Laboratory data

compound	refractive index (lab-measured)
InSb (at 1064 nm)	4.1
NH4H2PO4 (at 632.8 nm, in the basal plane)	1.5
SrCO3 (Pnma, at 589 nm, strontianite, middle principal value)	1.7
Mg3V6O13 (at 589 nm, middle principal value)	2.1
TiO2 (I41/amd, anatase, visible)	2.5
Na2SiO3(H2O)9 (at 589 nm, middle principal value)	1.5
Al2O3 (R-3c, at 3240 nm, sapphire)	1.7
TiO2 (I41/amd, at 589 nm, anatase, along c)	2.5
CaMgSi2O6 (C2/c, at 589 nm, diopside, crystallized from glass at 1350 C, least principal value)	1.7
SiO2 (amorphous, film, atmospheric-pressure CVD film)	1.4
Na0.784Ca0.216Al1.216Si2.784O8 (at 589 nm, plagioclase (oligoclase), low temperature modification, middle principal value)	1.5
AlO(OH) (at 589 nm, diaspore, single listed value)	1.7
SiO2 (quartz, millimetre-wave frequencies; birefringent crystal, greatest principal value)	2.1
SiO2 (at 589 nm, quartz, single value)	1.5
Ca2SiO4(H2O) (P21/c, at 589 nm, hillebrandite, least principal value)	1.6
K2Co(SO4)2(H2O)6 (at 589 nm, middle principal value)	1.5
Be3Al2Si6O18 (at 589 nm, beryl, minimum alkali content, in the basal plane)	1.6
Mn4Zn3(CO3)2(OH)10 (C2/c, at 589 nm, loseyite, natural mineral, minor Mg substitution, middle principal value)	1.6
Ce2(SO4)3(H2O)2 (at 589 nm, β, least principal value)	1.6
CaSO4(H2O)2 (at 589 nm, middle principal value, 298 K)	1.5
FeO(OH) (at 589 nm, goethite, pure, least principal value)	2.3
Be3Al2Si6O18 (at 589 nm, beryl, in the basal plane)	1.6
BaTiO3 (at 546 nm, tetragonal 4mm, in the basal plane, 303 K)	2.4
Au (at 532 nm)	0.41
MnF2 (at 632 nm, along c, 300 K)	1.5
Ca5(PO4)3F (P63/m, at 589 nm, apatite, Nd-doped, in the basal plane)	1.6
Na4Al3Si9O24Cl (at 589 nm, marialite, in the basal plane, 298 K)	1.5
Ca(VO)Si4O10(H2O)4 (Pnma, at 589 nm, cavansite, sample from Oregon, least principal value)	1.5
BaSnO3 (Pm-3m, at 400 nm, cubic perovskite)	2.2
CdGeAs2 (at 5300 nm, in the basal plane, 293 K)	3.5
CsI (carbonate-doped)	1.8
LiAlSiO4 (at 589 nm, orthorhombic, middle principal value)	1.6